Experimental results

- Zr (hcp, 293 to 313 K): linear thermal expansion coefficient (experimental) 5.85 10⁻⁶/K
- Si3N4 (amorphous, film, LPCVD, 4-8 at.% H): linear thermal expansion coefficient (experimental) 1.6 10⁻⁶/K
- AlSb (polycrystal, provisional evaluated values, 100 K): linear thermal expansion coefficient (experimental) 0.82 10⁻⁶/K
- Y (293 K): linear thermal expansion coefficient (experimental) 9.5 10⁻⁶/K
- LaSi (293 to 793 K): linear thermal expansion coefficient (experimental) 8.3 10⁻⁶/K
- AlN (hexagonal, 298 to 673 K): linear thermal expansion coefficient (experimental) 4.3 10⁻⁶/K
- Pb (polycrystal, 83 to 293 K): linear thermal expansion coefficient (experimental) 26.7 10⁻⁶/K
- Y2(MoO4)3 (orthorhombic, along a, 298 to 1073 K): linear thermal expansion coefficient (experimental) -11.69 10⁻⁶/K
- MgO (ceramic, approximate value, 73 K): linear thermal expansion coefficient (experimental) 1 10⁻⁶/K
- SiC (alpha, 298 to 2273 K): linear thermal expansion coefficient (experimental) 5.77 10⁻⁶/K
- Zn (along c, 60 K): linear thermal expansion coefficient (experimental) 55 10⁻⁶/K
- Cr (333 K): linear thermal expansion coefficient (experimental) 6.84 10⁻⁶/K
- NH4Cl (solid, 304.8 K): linear thermal expansion coefficient (experimental) 57.22 10⁻⁶/K
- ZrSiO4 (I41/amd, ceramic, zircon): linear thermal expansion coefficient (experimental) 5.5 10⁻⁶/K
- ZnO (hexagonal, along c, 298 K): linear thermal expansion coefficient (experimental) 3.2 10⁻⁶/K
- Pb (273 to 373 K): linear thermal expansion coefficient (experimental) 29.44 10⁻⁶/K
- Y3Al5O12 (Ia-3d, garnet, doped with 1 at% Nd, along [100], 273 to 523 K): linear thermal expansion coefficient (experimental) 8.2 10⁻⁶/K
- Ir (1473 K): linear thermal expansion coefficient (experimental) 9.5 10⁻⁶/K
- Zn (hexagonal, along c, 293 to 373 K): linear thermal expansion coefficient (experimental) 63.9 10⁻⁶/K
- SrAl12O19 (303 to 1273 K): linear thermal expansion coefficient (experimental) 7.52 10⁻⁶/K
- Mn (500 K): linear thermal expansion coefficient (experimental) 28 10⁻⁶/K
- Mg (293 K): linear thermal expansion coefficient (experimental) 25 10⁻⁶/K
- Sb (288 K): linear thermal expansion coefficient (experimental) 11.5 10⁻⁶/K
- Ni (Fm-3m, fcc, 773 K): linear thermal expansion coefficient (experimental) 15.2 10⁻⁶/K
- SrV0.9Nb0.1O3 (oxygen-nonstoichiometric (3-delta), in 10% H2-N2, 373 to 773 K): linear thermal expansion coefficient (experimental) 15.2 10⁻⁶/K
- TiNi (martensite, near-equiatomic shape-memory alloy): linear thermal expansion coefficient (experimental) 6.6 10⁻⁶/K
- Al2O3 (R-3c, ruby, doped with 0.05% Cr, in the basal plane, 298 K): linear thermal expansion coefficient (experimental) 5 10⁻⁶/K
- Zn (P63/mmc, hcp, minimum over crystal directions): linear thermal expansion coefficient (experimental) 15 10⁻⁶/K
- Pr0.6Sr0.4Co0.2Fe0.8O3 (perovskite, 373 to 1023 K): linear thermal expansion coefficient (experimental) 14.2 10⁻⁶/K
- Ni0.78Cr0.22 (nominal 80Ni-20Cr by weight): linear thermal expansion coefficient (experimental) 14 10⁻⁶/K
- Au (673 K): linear thermal expansion coefficient (experimental) 15.84 10⁻⁶/K
- Eu0.93Fe4Sb12 (Im-3, skutterudite, 100 to 296 K): linear thermal expansion coefficient (experimental) 10.6 10⁻⁶/K